Values from experiment

## Cs3W2Cl9 (298 K)
Measured results
formation enthalpy: -2510 kJ/mol

## CuO (298 K)
Measured results
formation enthalpy: -157 kJ/mol

## BaSO4 (298.15 K)
Measured results
formation enthalpy: -1470 kJ/mol

## RbH2PO4 (298 K)
Measured results
formation enthalpy: -1560 kJ/mol

## Mg3Si2O5(OH)4 (chrysotile, 298.15 K)
Measured results
formation enthalpy: -4360 kJ/mol

## BeCl2 (298 K)
Measured results
formation enthalpy: -494 kJ/mol

## C60 (fullerene)
Measured results
formation enthalpy: 2360 kJ/mol

## CdO (298 K)
Measured results
formation enthalpy: -256 kJ/mol

## SeO2 (tetragonal)
Measured results
formation enthalpy: -226 kJ/mol

## CaCN2
Measured results
formation enthalpy: -351 kJ/mol

## MoO2 (monoclinic, 298 K)
Measured results
formation enthalpy: -586 kJ/mol

## HgS (black, cubic)
Measured results
formation enthalpy: -54 kJ/mol

## HgO (red, 298.15 K)
Measured results
formation enthalpy: -91 kJ/mol

## Li2S (298 K)
Measured results
formation enthalpy: -446 kJ/mol

## Mg2Ga5 (referred to solid Mg and solid Ga)
Measured results
formation enthalpy: -69 kJ/mol

## TiN (cubic, 298 K)
Measured results
formation enthalpy: -338 kJ/mol

## NaClO3 (298 K)
Measured results
formation enthalpy: -358 kJ/mol

## Ce2O3 (A-type hexagonal)
Measured results
formation enthalpy: -1800 kJ/mol

## NbCl3.13 (298 K)
Measured results
formation enthalpy: -602 kJ/mol

## Dy2O3
Measured results
formation enthalpy: -1870 kJ/mol

## CrNH4(SO4)2(H2O)12 (cubic)
Measured results
formation enthalpy: -5560 kJ/mol

## Ti8O15 (298 K)
Measured results
formation enthalpy: -7100 kJ/mol

## Fe3C (Pnma, cementite)
Measured results
formation enthalpy: 21 kJ/mol

## Ni3B (orthorhombic, 298 K)
Measured results
formation enthalpy: -89 kJ/mol

## CdSe2O5 (298 K)
Measured results
formation enthalpy: -828 kJ/mol

## (AgI)3(HI)(H2O)7
Measured results
formation enthalpy: -2250 kJ/mol

## MgF2 (298 K)
Measured results
formation enthalpy: -1100 kJ/mol

## CsCl (α, cubic)
Measured results
formation enthalpy: -443 kJ/mol

## CaCO3 (aragonite, 298 K)
Measured results
formation enthalpy: -1210 kJ/mol

## SnO2 (cassiterite, 298 K)
Measured results
formation enthalpy: -581 kJ/mol

## CrO2 (298 K)
Measured results
formation enthalpy: -582 kJ/mol

## ScBr3 (298 K)
Measured results
formation enthalpy: -751 kJ/mol